As measured, SnF2 (Sn 4d, referenced to Au 4f5/2 at 87.0 eV, for Sn) is found to have a core-level binding energy of 26 eV. As measured, ZrVCrH4.4 (2p, relative to Fermi level, for V) is found to have a core-level binding energy of 512.8 eV. TiO2 (O 1s, lattice oxygen component, undoped photocatalyst, for O) was studied experimentally, and its core-level binding energy equals 529.6 eV. As measured, Al2O3 (2p, for Al) is found to have a core-level binding energy of 75 eV. SeO2 (3d5/2, for Se) was studied experimentally, and its core-level binding energy equals 59 eV. Tm (4d, doublet not resolved, for Tm) was studied experimentally, and its core-level binding energy equals 180 eV. As measured, Si (2p, for Si, 298 K) is found to have a core-level binding energy of 99.4 eV. As measured, PbCO3 (4f7/2, for Pb) is found to have a core-level binding energy of 140 eV. V (3p1/2, relative to Fermi level, for V) was studied experimentally, and its core-level binding energy equals 37.2 eV. Cu3BiS3 (2p3/2, before surface cleaning, for S) was studied experimentally, and its core-level binding energy equals 161.28 eV. As measured, Mg (2p, doublet unresolved, for Mg) is found to have a core-level binding energy of 49.7 eV. As measured, BaO (1s, bulk oxide peak, oxide grown on metal, for O) is found to have a core-level binding energy of 528 eV. Si3N4 (powder, N 1s, NSi3 component, powder calcined in air at 600 C, for N) was studied experimentally, and its core-level binding energy equals 397.25 eV. As measured, BaSO4 (4p1/2, for Ba) is found to have a core-level binding energy of 192 eV. Cu2O (film, 2p1/2, C 1s at 284.8 eV, for Cu) was studied experimentally, and its core-level binding energy equals 952.5 eV. As measured, ScB2 (B 1s, referenced to C 1s at 285.0 eV, for B) is found to have a core-level binding energy of 187 eV. As measured, Mo (M5, for Mo) is found to have a core-level binding energy of 227 eV. Sm (3s, for Sm) was studied experimentally, and its core-level binding energy equals 1723 eV. As measured, TiO2 (amorphous, film, 2p3/2, anodic film on NiTi, for Ti) is found to have a core-level binding energy of 458.8 eV. Sc2O3 (2p3/2, for Sc) was studied experimentally, and its core-level binding energy equals 401.9 eV. C (film, diamond, C 1s, sp3 C-C component, nitrogen-doped nanocrystalline film, for C) was studied experimentally, and its core-level binding energy equals 285.6 eV. TiO2 (P42/mnm, powder, rutile, 1s, lattice oxygen, for O) was studied experimentally, and its core-level binding energy equals 529.8 eV. Bi2Sr2CaCu2O8 (5d3/2, relative to Fermi level, approximate, for Bi) was studied experimentally, and its core-level binding energy equals 28.2 eV. As measured, Ca5(PO4)3OH (hydroxyapatite, 2p, for Ca) is found to have a core-level binding energy of 347.1 eV. As measured, BN (P63/mmc, hexagonal, B 1s, relative to Fermi level, for B) is found to have a core-level binding energy of 190.6 eV. SnO2 (film, 1s, main component, annealed sputtered film, for O) was studied experimentally, and its core-level binding energy equals 530.81 eV. Pt (Pt 4f7/2, for Pt) was studied experimentally, and its core-level binding energy equals 71.2 eV. As measured, Al2Si2O5(OH)4 (kaolinite, 2p, C 1s = 284.4 eV reference, for Si) is found to have a core-level binding energy of 102.25 eV. As measured, GeO2 (film, 3d, thin surface oxide on Ge, for Ge) is found to have a core-level binding energy of 32.5 eV. CuCl (2p3/2, for Cu) was studied experimentally, and its core-level binding energy equals 932.5 eV. Nd (5p, doublet not resolved, for Nd) was studied experimentally, and its core-level binding energy equals 21.1 eV. UGa2 (4f5/2, relative to Fermi level, for U) was studied experimentally, and its core-level binding energy equals 388.4 eV.